- LiNbO3 (absorption edge, E perpendicular to c, polarised optical absorption, in the basal plane): optical gap (experimental) 3.84 eV
- ZrO2 (approximate absorption onset, polymorphs not distinguished): optical gap (experimental) 5.0 eV
- V2O5 (E parallel to b, along b): optical gap (experimental) 2.36 eV
- Zn0.99Fe0.01O (P63mc, film, wurtzite, nominal composition, optical transmission): optical gap (experimental) 3.23 eV
- P (phosphorene (black phosphorus), exciton PL peak, 5 layers thick, photoluminescence peak): optical gap (experimental) 0.8 eV
- CdO (polycrystal, direct, Burstein-shifted, electron concentration 0.9 to 1.6e20 cm-3, photocurrent quantum yield spectra): optical gap (experimental) 2.29 eV
- AlN (direct, extraordinary ray, along c, 300 K): optical gap (experimental) 5.74 eV
- SiO2 (amorphous, glassy, approximate): optical gap (experimental) 9.0 eV
- AlN (amorphous, film, deposited at 100 K): optical gap (experimental) 5.95 eV
- Zn0.98Cr0.01In0.01O (film, nominal 1% Cr, 1% In codoping, direct, Tauc plot): optical gap (experimental) 3.13 eV
- CdS (film, cadmium nitrate bath, before raising ammonium nitrate concentration, chemical bath deposition): optical gap (experimental) 2.4 eV
- Si (amorphous, film, DC magnetron sputtered in pure argon, no methane, Tauc plot): optical gap (experimental) 1.54 eV
- In2S3 (film, approximate; chemical bath deposited, practically unchanged by annealing at 200-400 C in nitrogen, optical spectrophotometry): optical gap (experimental) 2.3 eV
- KCl: optical gap (experimental) 7.6 eV
- MoSe2 (monolayer, trigonal prismatic): optical gap (experimental) 1.66 eV
- SnO2 (film, tetragonal, direct allowed, undoped, nanocrystalline, 6.6 nm crystallites, optical absorption, 298 K): optical gap (experimental) 3.96 eV
- SnS (film, direct, source temperature 600 C, optical absorption): optical gap (experimental) 1.23 eV
- InN (P63mc, film, 3e+18 carriers per cm³, wurtzite, n-type, N-face, transition at Fermi wave vector, includes Burstein-Moss shift, spectroscopic ellipsometry, in the basal plane): optical gap (experimental) 0.73 eV
- TiO2 (I41/amd, powder, anatase, nitrogen-doped sheets, indirect gap assumed in extrapolation, diffuse reflectance): optical gap (experimental) 3.11 eV
- In2O3 (film, direct, Zn-doped, 4 at.% Zn/In in solution, Tauc plot): optical gap (experimental) 3.45 eV
- Cu2O (film, indirect-transition plot, electrochemically grown film in alkaline solution, photocurrent spectroscopy): optical gap (experimental) 2.3 eV
- Si (amorphous, film, hydrogenated a-Si:H, 15% H, Tauc plot): optical gap (experimental) 1.7 eV
- SrTaO2N (perovskite, diffuse reflectance): optical gap (experimental) 2.2 eV
- Fe18Ti2O31 (film, Fe-Ti mixed oxide): optical gap (experimental) 2.09 eV